Reported measurements

By experiment, one obtains for Li2BeSiO4 (at 589 nm, greatest principal value) a refractive index of 1.6.